{"formula": "YBa2Cu3O7 (film, epitaxial c-axis film on LaAlO3, about 0.3 um thick, slightly oxygen-deficient (O7-x, x not stated), approximate value)", "source": "experimental", "superconducting temperature [K]": 92}
{"formula": "Hg (solid, approximate)", "source": "experimental", "superconducting temperature [K]": 4.2}
{"formula": "TaN (Fm-3m, B1 (NaCl type), about 6% nonmetal vacancies)", "source": "experimental", "superconducting temperature [K]": 8.7}
{"formula": "Tl2Ba2Ca2Cu3O10 (polycrystal, tetragonal, near single phase, oxygen content not determined)", "source": "experimental", "superconducting temperature [K]": 120}
{"formula": "B4ErRh4 (B4CeCo4 type)", "source": "experimental", "superconducting temperature [K]": 8.7}
{"formula": "YBa2Cu3O7 (ceramic, approximate, oxygen content near 7)", "source": "experimental", "superconducting temperature [K]": 90}
{"formula": "Ga (film, maximum reported for thin films)", "source": "experimental", "superconducting temperature [K]": 8.5}
{"formula": "CaFe0.9Co0.1AsF (P4/nmm, ZrCuSiAs structure)", "source": "experimental", "superconducting temperature [K]": 22}
{"formula": "Nb3Al (Pm-3n, A15, quenched from high temperature)", "source": "experimental", "superconducting temperature [K]": 19.1}
{"formula": "Eu1.85Ce0.15CuO4 (onset of resistive transition)", "source": "experimental", "superconducting temperature [K]": 21}
{"formula": "Bi3In5", "source": "experimental", "superconducting temperature [K]": 4.1}
{"formula": "C (diamond, heavily boron-doped, about 10^21 per cm3)", "source": "experimental", "superconducting temperature [K]": 4}
{"formula": "OsW (P42/mnm, D8_b)", "source": "experimental", "superconducting temperature [K]": 4.4}
{"formula": "La1.7Tm0.1Sr0.2CuO4 (onset, oxygen content 4-y)", "source": "experimental", "superconducting temperature [K]": 35}
{"formula": "Bi1.6Pb0.4Sr1.9La0.1CuO6 (zero resistance, as-grown, in the basal plane)", "source": "experimental", "superconducting temperature [K]": 43.3}
{"formula": "Nb3Sn (in a 6 T magnetic field)", "source": "experimental", "superconducting temperature [K]": 13.2}